Reported measurements

Task: give the experimental result for Al2O3 (ceramic, approximate value).
Answer: thermal conductivity 34 W/(m K)

Q: What thermal conductivity has been measured for Ti (99.0% pure, 1089 K)?
A: 21.5 W/(m K).

Task: give the experimental result for TiB2 (ceramic, hot pressed, 298 K).
Answer: thermal conductivity 64.5 W/(m K)

Task: give the experimental result for Re.
Answer: thermal conductivity 47.6 W/(m K)